Experimental results

W6Cl18 (hexagonal cell) by measurement -> unit cell a = 14.91 Å, c = 8.45 Å
(NH4)2PtCl6 (Fm-3m, K2PtCl6 type (J1_1)) by measurement -> unit cell a = 9.86 Å